Reported measurements

CuGaTe2 was studied experimentally, and its microindentation hardness equals 3.4 GPa.
InSb (F-43m, sphalerite) was studied experimentally, and its microindentation hardness equals 2.2 GPa.